Measured properties

Researchers measured Ge (high purity, after heating to melting point, 300 K) and found that its thermal conductivity is 0.6 W/(cm K).
Researchers measured Y (273 K) and found that its thermal conductivity is 0.17 W/(cm K).
Researchers measured Al2O3 (ceramic, 99.5% pure alumina, typical value) and found that its thermal conductivity is 0.37 W/(cm K).
Researchers measured PbSe (Fm-3m, rocksalt, 298 K) and found that its thermal conductivity is 0.02 W/(cm K).
When LiH (670.2 K) is measured, the thermal conductivity is 0.067 W/(cm K).
Researchers measured GaN and found that its thermal conductivity is 2.1 W/(cm K).
When Al2O3 (sapphire, along a) is measured, the thermal conductivity is 0.42 W/(cm K).
Researchers measured Fe (high-purity specimen, 600 K) and found that its thermal conductivity is 0.55 W/(cm K).
When Mo (477 K) is measured, the thermal conductivity is 1.3 W/(cm K).
When Sn (purity at least 99.9%, 8 K) is measured, the thermal conductivity is 36 W/(cm K).
Researchers measured Ag (99.999+% pure, 300 K) and found that its thermal conductivity is 4.3 W/(cm K).
When SiC (740 K) is measured, the thermal conductivity is 1.3 W/(cm K).